Q: What unit cell has been measured for Sr2(BN2)Cl (orthorhombic)?
A: c = 9.17 Å.

Q: What unit cell has been measured for Mg1.0933Fe1.86V0.0467O4 (Fd-3m, ceramic, spinel, slowly cooled at 10 C/h)?
A: a = 8.373 Å.

Task: give the experimental result for Mo0.98Mn0.02C (Fm-3m, fcc (B1), metastable, rapidly quenched).
Answer: unit cell a = 4.275 Å

Task: give the experimental result for (NH4)2PdCl6 (Fm-3m, K2PtCl6 type).
Answer: unit cell a = 9.822 Å

Task: give the experimental result for CoAs2 (arsenopyrite, 298 K).
Answer: unit cell c = 5.959 Å

Q: What unit cell has been measured for ZrV2 (Fd-3m, C15)?
A: a = 7.442 Å.

Task: give the experimental result for S (face-centred orthorhombic).
Answer: unit cell c = 24.55 Å

Task: give the experimental result for BaFeO2.5 (monoclinic).
Answer: unit cell a = 6.969 Å, b = 11.724 Å, c = 23.431 Å

Task: give the experimental result for Ce3Ni2B2N3 (tetragonal).
Answer: unit cell a = 3.582 Å

Task: give the experimental result for Co2Mo6S8.
Answer: unit cell a = 9.58 Å, c = 10.15 Å

Q: What unit cell has been measured for LiCrMnO4 (spinel)?
A: a = 8.197 Å.

Task: give the experimental result for FeSe (P4/nmm, anti-B10 (anti-PbO type), tetragonal, FeSex, x between 0.8 and 1.0).
Answer: unit cell a = 3.77 Å, c = 5.52 Å

Q: What unit cell has been measured for TeO2 (P41212, powder, tetragonal)?
A: a = 4.812 Å, c = 7.615 Å.

Task: give the experimental result for Li0.503Al0.497 (Fd-3m, B32 (NaTl type)).
Answer: unit cell a = 6.371 Å

Task: give the experimental result for CuFe2O4 (spinel, quenched).
Answer: unit cell a = 8.37 Å

Task: give the experimental result for La0.6Ca0.4MnO3 (perovskite, cubic or pseudocubic perovskite cell; oxygen content given as 3-x).
Answer: unit cell a = 3.83 Å

Task: give the experimental result for Pb3Bi2S6 (lillianite, synthetic).
Answer: unit cell a = 13.522 Å, b = 20.608 Å, c = 4.112 Å

Task: give the experimental result for La0.2Ca0.8MnO3 (powder, cubic perovskite, doubled pseudo-cell, 94% of Mn as Mn4+, 298 K).
Answer: unit cell a = 7.481 Å

Task: give the experimental result for Mg4Si6O15(OH)2(H2O)6 (sepiolite).
Answer: unit cell a = 5.24 Å, b = 27.2 Å, c = 13.4 Å

Task: give the experimental result for BaHI (tP6).
Answer: unit cell a = 4.83 Å

Q: What unit cell has been measured for CdSnO3 (orthorhombic perovskite)?
A: b = 5.577 Å, c = 7.867 Å.

Q: What unit cell has been measured for W3CoB3?
A: a = 3.173 Å, b = 8.422 Å, c = 10.728 Å.

Task: give the experimental result for CdF2 (Fm-3m, fluorite).
Answer: unit cell a = 5.411 Å

Q: What unit cell has been measured for BaGd2Se4 (CaFe2O4 type)?
A: a = 12.74 Å, b = 15.2 Å, c = 4.24 Å.